Laboratory data

formula	size of the valence band offset (experimental) [eV]
Ge ((111) face, thin Si overlayer on (111) Ge, probably not pseudomorphic, with Si, Ge's edge is higher)	0.4